compound	piezoelectric coefficient d33 (lab-measured) [pC/N]
ZnO (P63mc, wurtzite)	10.6
(Bi0.5Na0.5)0.7(Bi0.5K0.5)0.3TiO3 (ceramic, 0.2 wt% La2O3 added)	155
CaBi4Ti4O15 (film, 1 um polar-axis-oriented film on Pt foil, crystallised in oxygen flow, effective value, along a)	260
BaTiO3 ([111]-poled, engineered domains, neutral walls, domain size 14 um, along [111])	289
Pb0.88La0.12Zr0.4Ti0.6O3 (ceramic)	235
Bi0.47Na0.47Ba0.06TiO3 (ceramic, 001-textured 96%, Bi4Ti3O12 template)	241
LiGaO2 (mm2)	7.6
BaTiO3 (ceramic, approximate typical value, 298 K)	160
Pb3MgNb2O9 (ceramic, perovskite, combustion-derived powder, sintered to 94-96% density)	50
Na0.423Bi0.423Ba0.054Sr0.1TiO3 (ceramic, perovskite, poled ceramic, 298 K)	82
PbMg0.2233Nb0.4467Ti0.33O3 (ceramic, poled, near morphotropic phase boundary)	690
BaTiO3 (ceramic, type B commercial ceramic, approximate)	149
Bi0.9Eu0.1FeO3 (ceramic, rhombohedral)	46
ZnO (298 K)	10.6
Na0.855K0.045Ba0.1Nb0.9Ti0.1O3 (ceramic)	104
AlN (representative bulk value)	5.5
Gd2(MoO4)3 (orthorhombic, point group mm2)	0.5
Ba0.94Ca0.06Ti0.925Zr0.075O3 (ceramic, R-O phase boundary, 298 K)	360
Ba0.85Ca0.15Ti0.9Zr0.1O3 (ceramic, textured ceramic, 82% texture, along [001])	460
Bi0.4817Na0.445K0.0367Ba0.0367TiO3 (ceramic)	181
BaTiO3 (tetragonal)	68.5
PbZr0.85Ti0.15O3 (ceramic, poled, doped with 1 mol% Nb2O5)	100
Bi0.465Na0.4K0.065Ba0.07TiO3 (ceramic, 001-textured 93%, BaTiO3 template)	190
BaTiO3 (ceramic, Li-doped)	260